Measured properties

In the laboratory, ZnSe (cubic) shows a static permittivity of 8.33.